Researchers measured PbTe (NaCl type, direct, at L) and found that its band gap is 0.19 eV.
Researchers measured Ga0.32In0.68As (film, device layer on step-graded buffer on InP, spectral response) and found that its band gap is 0.58 eV.
Researchers measured Si3N4 (amorphous, film, approximate value, 300 K) and found that its band gap is 5.0 eV.
When SnS (Pnma, indirect, 300 K) is measured, the band gap is 1.09 eV.
Researchers measured ZnS (F-43m, zincblende, direct, 300 K) and found that its band gap is 3.73 eV.
When SrTaO2N is measured, the band gap is 2.1 eV.
When Cr2O3 (eskolaite) is measured, the band gap is 3.5 eV.
Researchers measured SnO2 and found that its band gap is 3.5 eV.